Reported measurements

[measured] Er2PdSi3 (P6/mmm, AlB2-derived hexagonal): magnetic order = antiferromagnetic
[measured] FeBO3 (with weak ferromagnetism): magnetic order = antiferromagnetic
[measured] BaMnO2.95 (8H): magnetic order = antiferromagnetic
[measured] TbH2.08: magnetic order = antiferromagnetic